compound	cohesive energy (lab-measured) [eV per atom]
ThB4 (tetragonal, atomization energy from thermochemical data at 298 K, 298 K)	6.38
AlH3	2.67
Ag (heat of atomization)	3
HgSe (298 K)	1.82
Na (sublimation energy at 0 K, 0 K)	1.14
Kr (solid, heat of sublimation at 0 K, 0 K)	0.1162
Al2O3	6.428
Tl (0 K)	1.86
TiO2	6.47
La (heat of sublimation at 298 K, 298 K)	4.42
CuGaSe2	3.456
Re (heat of sublimation)	8.06
WCl4	3.76
Sc (hcp)	3.9
Y2O3 (cubic, atomization enthalpy at 298 K, 298 K)	7.27
Th (heat of atomization)	5.96